Laboratory data

[experimental] LaYO3 (orthorhombic perovskite, 298 K): unit cell = a = 5.88 Å, b = 6.09 Å, c = 8.49 Å
[experimental] Ge6Sb2Te9 (cubic, high-temperature modification): unit cell = a = 6 Å
[experimental] La3Ni1.4Co0.6B2N3 (polycrystal, tetragonal): unit cell = a = 3.72 Å, c = 20.43 Å
[experimental] ThAs (Fm-3m, rock-salt): unit cell = a = 5.97 Å
[experimental] SnNNd3 (Pm-3m, cubic antiperovskite): unit cell = a = 4.95 Å
[experimental] Mn1.8Co0.2VAl (Fm-3m, polycrystal, L2_1 Heusler, as-cast, partial atomic disorder, 298 K): unit cell = a = 5.89 Å
[experimental] Na6(SO4)2ClF (H5_8): unit cell = a = 10.1 Å
[experimental] La0.25Nd0.75Ni3.55Co0.75Mn0.4Al0.3: unit cell = a = 5.01 Å, c = 4.03 Å
[experimental] SrSnS3 (orthorhombic, quenched from high-pressure synthesis): unit cell = a = 8.26 Å, b = 14.12 Å, c = 3.87 Å
[experimental] CuCo2O4 (Fd-3m, spinel): unit cell = a = 8.04 Å
[experimental] PbZrO3 (orthorhombic perovskite): unit cell = a = 5.87 Å, b = 11.74 Å, c = 8.2 Å
[experimental] NaAlSiO4 (high-temperature carnegieite, cubic high-temperature polymorph, measured hot): unit cell = a = 7.3 Å
[experimental] Dy2O3 (Ia-3, D5_3 (bixbyite type)): unit cell = a = 10.63 Å
[experimental] Li3OCl (Pm-3m, antiperovskite): unit cell = a = 3.91 Å
[experimental] NaNiIO6 (P312, powder, trigonal): unit cell = a = 4.96 Å, c = 5.15 Å
[experimental] SmBa2Cu3O7 (orthorhombic): unit cell = c = 11.75 Å